Values from experiment

Experiments find that Eu2O3 (from Debye sound velocity with bulk modulus 147 GPa and density 7.42 g/cm3) has a transverse speed of sound of 2296 m/s.

Experiment gives GaAs (polarised in (100) plane, along [100]) a transverse speed of sound of 3347 m/s.